As measured, Ca3Al2(SiO4)3 (garnet, red light) is found to have a refractive index of 1.741.
As measured, Al0.48In0.52As (at 1550 nm) is found to have a refractive index of 3.21.
As measured, Ni (at 603 nm) is found to have a refractive index of 1.98.
As measured, ZnF2(Pb5(CrO4)3SiO4)2 (at 589 nm, hemihedrite, least principal value) is found to have a refractive index of 2.11.
Mg3Mn3B2O10 (at 589 nm, pinakiolite, natural mineral, least principal value) was studied experimentally, and its refractive index equals 1.908.
As measured, Sb (at 589 nm, rhombohedral) is found to have a refractive index of 3.04.
(PbMg0.3333Nb0.6667O3)0.62(PbTiO3)0.38 (at 1550 nm, tetragonal, in the basal plane, 294 K) was studied experimentally, and its refractive index equals 2.505.
CaMg(CO3)2 (at 589 nm, dolomite, mean of principal indices) was studied experimentally, and its refractive index equals 1.62.
As measured, LiSiAlO4 (at 589 nm, biaxial form, middle principal value) is found to have a refractive index of 1.578.
As measured, NaAlSi3O8 (at 589 nm, plagioclase, natural albite, least principal value) is found to have a refractive index of 1.5279.
As measured, KAl2OH(PO4)2(H2O)2 (at 589 nm, greatest principal value) is found to have a refractive index of 1.568.
As measured, Al2(PO4)F2(OH)(H2O)7 (Fddd, at 589 nm, fluellite, natural, Hagendorf, middle principal value) is found to have a refractive index of 1.496.